composition & method & formation enthalpy [kJ/mol] \\
\hline
Cu(NO3)2(H2O)3 (C2/c, 298.15 K) & experiment & -1220 \\
PbS (298 K) & experiment & -97 \\
Nb2C (β, hexagonal, 298 K) & experiment & -195 \\
N2H5NO3 (solid) & experiment & -250 \\
PbO (yellow form, 298.15 K) & experiment & -218 \\
Li22Ge5 & experiment & -775 \\
Ba(N3)2 (298.15 K) & experiment & -22 \\
KHSO4 (298 K) & experiment & -1160 \\
CaCO3 (Pnma, aragonite, 298 K) & experiment & -1210 \\
ZrBr4 (cubic, 298 K) & experiment & -760 \\
Ag2O (from decomposition to the elements) & experiment & -31 \\
FeTiO3 (R-3, ilmenite, internally consistent dataset, optimised value, 298 K) & experiment & -1230 \\
MgH2 (extrapolated from high temperature, 298 K) & experiment & -74 \\
Ga2O3 (298.15 K) & experiment & -1090 \\
MgTiO3 (R-3, geikielite, 298.15 K) & experiment & -1570 \\
ThOI2(H2O)3.5 (298 K) & experiment & -2040 \\